| formula | elastic constant C11 [GPa], experimental |
|---|---|
| Na (cubic, 299 K) | 7.39 |